Measured properties

- Al (at 688.8 nm): extinction coefficient (experimental) 8.06
- Si (at 248 nm): extinction coefficient (experimental) 3.222
- Cu (at 620 nm): extinction coefficient (experimental) 3.2
- Na (film, at 600 nm, 298 K): extinction coefficient (experimental) 2.48
- ZrO2 (film, at 632.8 nm, anodic oxide film grown on Zr, 298 K): extinction coefficient (experimental) 0.033
- Ag (film, at 2000 nm, chemically deposited): extinction coefficient (experimental) 13.7
- Cr (at 8060 nm, 298 K): extinction coefficient (experimental) 29.76
- Ni (at 10600 nm): extinction coefficient (experimental) 34.8
- Ag (film, at 397 nm): extinction coefficient (experimental) 2.07
- InSb (at 1550 nm, 300 K): extinction coefficient (experimental) 0.2
- Si (at 13 nm): extinction coefficient (experimental) 0.002
- Co (at 476.8 nm, along c): extinction coefficient (experimental) 3.32
- Ag (at 500 nm, bulk sample, 298 K): extinction coefficient (experimental) 2.94
- Au (at 405 nm): extinction coefficient (experimental) 1.89
- InP (at 248 nm): extinction coefficient (experimental) 3.5
- Al (at 269.5 nm): extinction coefficient (experimental) 3.222
- GaAs (at 546.1 nm, literature value): extinction coefficient (experimental) 0.304
- Au (at 589.3 nm): extinction coefficient (experimental) 2.82
- Au (at 1550 nm): extinction coefficient (experimental) 11.5
- Ag (at 24.8 nm, 298 K): extinction coefficient (experimental) 0.29
- Co (at 1240 nm, along c): extinction coefficient (experimental) 5.86
- Si (at 308 nm, 300 K): extinction coefficient (experimental) 3.616
- Ti (film, at 1500 nm, indicative, varies with preparation): extinction coefficient (experimental) 4.535
- SiO2 (amorphous, film, at 250 nm): extinction coefficient (experimental) 0.00423